- HgTe (F-43m, sphalerite, 298 K): unit cell (experimental) a = 6.46 Å
- FeI2 (P-3m1, CdI2 type): unit cell (experimental) a = 4.04 Å, c = 6.74 Å
- BaNiO3 (P63/mmc, hexagonal): unit cell (experimental) a = 5.631 Å, c = 4.808 Å
- Cu2SiS3 (hexagonal, wurtzite-like, high-temperature phase, stable above 1030 K): unit cell (experimental) a = 3.684 Å, c = 6.004 Å
- Zn0.5Fe1.5SnS4: unit cell (experimental) a = 10.34 Å
- MnO2 (ramsdellite): unit cell (experimental) a = 9.27 Å, b = 2.866 Å, c = 4.533 Å
- CaZn11(UO2)(CO3)3(OH)20(H2O)4 (znucalite, orthorhombic): unit cell (experimental) a = 10.72 Å, b = 25.16 Å, c = 6.325 Å
- La1.83Sr0.17CuO4 (I4/mmm, powder, K2NiF4 type): unit cell (experimental) a = 3.764 Å, c = 13.175 Å